{"formula": "LiTaO3 (d33)", "source": "experimental", "second-harmonic coefficient [pm/V]": -13.8}
{"formula": "LiInS2 (at 10600 nm, d32, measured relative to GaAs d36)", "source": "experimental", "second-harmonic coefficient [pm/V]": 5.3}